Measured properties

CeInAu (P-62m, powder, Fe2P type) by measurement -> unit cell a = 7.7 Å
Na(VO)(PO4) by measurement -> unit cell a = 6.52 Å, b = 8.46 Å, c = 7.12 Å
CsHoSiS4 (orthorhombic) by measurement -> unit cell a = 6.33 Å, b = 6.66 Å, c = 17.67 Å
Mg3(NH4)2(PO3OH)4(H2O)8 (hannayite) by measurement -> unit cell a = 10.73 Å, b = 7.67 Å, c = 6.7 Å